Measured properties

- Ni (298 K): heat capacity (lab-measured) 25 J/(mol K)
- Ti (polycrystal, commercially pure, JIS grade 2, 298 K): heat capacity (lab-measured) 24.9 J/(mol K)
- Zn (P63/mmc, hcp, 293 K): heat capacity (lab-measured) 25.5 J/(mol K)
- NaAlSi3O8 (albite): heat capacity (lab-measured) 216.8 J/(mol K)
- Nd (c.p.h., >99.78% Nd, 298.15 K): heat capacity (lab-measured) 27.5 J/(mol K)
- AlOCl (298 K): heat capacity (lab-measured) 56.9 J/(mol K)
- C (graphite, 273 K): heat capacity (lab-measured) 7.54 J/(mol K)
- Pb (mean value, about room temperature to 100 C): heat capacity (lab-measured) 26.9 J/(mol K)
- SnO2 (298 K): heat capacity (lab-measured) 52.6 J/(mol K)
- As2Se3 (amorphous): heat capacity (lab-measured) 121.6 J/(mol K)
- P (red, mean over temperature range, 288 to 371 K): heat capacity (lab-measured) 22.01 J/(mol K)
- Pt (listed as c_v, 293 K): heat capacity (lab-measured) 25.9 J/(mol K)